Experimental results

[experimental] Pb (source labels it c_v, 300 K): heat capacity = 26.9 J/(mol K)
[experimental] Ir (mean over range, 273 to 373 K): heat capacity = 25 J/(mol K)
[experimental] Mg (hcp, 293 K): heat capacity = 24.87 J/(mol K)
[experimental] Al (273 K): heat capacity = 23.77 J/(mol K)
[experimental] VCoSb (polycrystal, half-Heusler, 298 K): heat capacity = 74.1 J/(mol K)
[experimental] Cu2O (291 K): heat capacity = 66 J/(mol K)
[experimental] Ca10(PO4)6F2 (fluoroapatite, 298 K): heat capacity = 751.9 J/(mol K)
[experimental] NH4NO3 (IV): heat capacity = 142 J/(mol K)